## K2UF6 (Fm-3m, α, cubic fluorite)
Measured results
density: 4.53 g/cm³